When OsSi2 (Cmce, OsSi2 type, for Os-Os, 298 K) is measured, the bond length is 3.046 Å.